Measured properties

composition, source, saturation magnetostriction [10⁻⁶]
"Fe0.81Ga0.19 (polycrystal, A2, directionally grown rod, 10 mm/h, along rod axis, strong <001> texture, 46.3 MPa compressive prestress)", measured, 288
"TbMn2 (Fd-3m, cubic Laves, along [111], 0 K)", measured, -3000
"Fe2.69Ti0.31O4 (titanomagnetite, along [111], 290 K)", measured, 104
"Co1.1Fe1.9O4 (along [100], 298 K)", measured, -250
"Fe0.613Co0.387 (polycrystal, 40 wt% Co)", measured, 65
"Fe3O4 (spinel, along [111], 298 K)", measured, 91
"Fe3O4 (cubic, along [111])", measured, 78
"Ni3Fe (atomically disordered, along [100], 298 K)", measured, 17
"Ni (cubic, along [100])", measured, -46
TbCo0.4Fe1.6 (298 K), measured, 1487
"Fe (bcc, along [111], 298 K)", measured, -23
"Ni (zero applied stress, contraction printed as magnitude)", measured, -40
"MnFe2O4 (along [100], 300 K)", measured, -25
"Ni87.9Co0.5Mn11.4 (polycrystal, slowly cooled, ordered, 90 K)", measured, -13.5
Fe78.1Al21.9 (along [100]), measured, 75
"Ni89.7Co0.4V9.6 (polycrystal, 90 K)", measured, -1.2
NiFe2O4 (polycrystal), measured, -32
"Y3Fe5O12 (Ia-3d, garnet, along [100], 78 K)", measured, -1
"Tb3Fe5O12 (garnet, along [100], 4.2 K)", measured, 1200
"Ni3Fe (polycrystal, disordered fcc, atomically disordered)", measured, 7
"Fe0.933Si0.067 (polycrystal, Fe-3.5 wt.% Si)", measured, 6.8
"Fe0.311Ni0.689 (polycrystal, fcc, 70 wt% Ni, 293 K)", measured, 11.6
"Ti0.04Fe2.96O4 (along [111], 293 K)", measured, 86
"Fe0.81Ga0.19 (polycrystal, A2, directionally grown rod, 120 mm/h, along rod axis, medium <001> texture, 74.1 MPa compressive prestress)", measured, 152